formula	unit cell (experimental)
Nb3.68Ge (Pm-3n, film, A15, CVD film)	a = 5.16 Å
Ti4O7 (γ, triclinic cell, 298 K)	a = 5.59 Å
Pb2(UO2)(CO3)3 (widenmannite)	a = 8.99 Å, b = 9.36 Å, c = 4.95 Å
SiO2 (Fe2N type)	a = 2.56 Å, c = 4.11 Å
Sr3La(PO4)3 (I-43d, powder, eulytite)	a = 10.19 Å
Sr9Ga(PO4)7	a = 18.24 Å, b = 10.58 Å, c = 8.98 Å
MgAl11BiO19 (P63/mmc, powder, magnetoplumbite)	a = 5.6 Å, c = 22.04 Å
Sn (Fd-3m, diamond structure, normal conditions)	a = 6.49 Å
Ni3Sn4 (Ni3Sn4 type)	a = 12.19 Å
IrSe2 (powder, marcasite-related, Pnam setting)	a = 20.95 Å, b = 5.94 Å, c = 3.74 Å
Li3GaP2 (antifluorite type)	a = 11.76 Å
Ce0.9Co4Sb10.2Sn1.8 (Im-3, filled skutterudite)	a = 9.07 Å
Cu2FeSn (Fm-3m, Cu2MnAl type, high-temperature phase)	a = 5.93 Å
Li0.04Mn0.96Te0.85Se0.15 (P63/mmc, NiAs type)	a = 4.1 Å, c = 6.66 Å
Sr2(BN2)Cl (orthorhombic)	a = 12.43 Å
Fe2Sc (P63/mmc, MgZn2 type, low-temperature phase)	a = 4.94 Å
EuPO4 (monazite)	a = 6.66 Å, b = 6.86 Å, c = 6.35 Å
InSe (R3m, γ-GaSe type)	c = 24.85 Å
CaSe (Fm-3m, rocksalt)	a = 5.91 Å
Mn3Si (Fm-3m, D0_3)	a = 5.72 Å
TaFeTe4 (α, before annealing)	b = 3.64 Å
FeSbS (gudmundite)	a = 10.02 Å, b = 5.96 Å, c = 6.74 Å
LuTe (Fm-3m, NaCl type, 298 K)	a = 5.95 Å
Nb2N (hexagonal close-packed)	a = 3.06 Å, c = 4.96 Å